Ru | measured | shear modulus 186.1 GPa
H2O (ice) | measured | shear modulus 3.59 GPa